Se (trigonal, from 9 to 23 um, in the basal plane, 300 K) was studied experimentally, and its refractive index equals 2.8.

As measured, NH4HCO3 (at 589 nm, orthorhombic, greatest principal value) is found to have a refractive index of 1.6.

Ca6(CO3)1.58(Si2O7)0.21(OH)7Cl0.50(OH)0.08(H2O)0.42 (Pnma, at 589 nm, defernite, middle principal value) was studied experimentally, and its refractive index equals 1.6.

As measured, CaAl18(PO4)12(OH)20(H2O)28 (at 589 nm, matulaite, middle principal value) is found to have a refractive index of 1.6.

Ag3AsS3 (R3c, at 1530 nm, proustite, along c, 293 K) was studied experimentally, and its refractive index equals 2.5.

Na4SiO4 (at 589 nm) was studied experimentally, and its refractive index equals 1.5.

As measured, CaF2 (Fm-3m, at 589.3 nm, fluorite, in air) is found to have a refractive index of 1.4.

As measured, CdBr2 (at 589 nm, least principal value) is found to have a refractive index of 1.9.

ThO2 (film, at 400 nm, 95.2 nm thick film) was studied experimentally, and its refractive index equals 1.9.

Cs3Cu2Sr(CNS)7 (at 589 nm, tetragonal, in the basal plane) was studied experimentally, and its refractive index equals 1.9.

In0.53Al0.11Ga0.36As (film, at 1600 nm) was studied experimentally, and its refractive index equals 3.5.

As measured, HgSe (F-43m, sphalerite) is found to have a refractive index of 3.7.